Experimental results

Experiment gives RbCl (Fm-3m, rock-salt, 298 K) a heat capacity of 51.21 J/(mol K).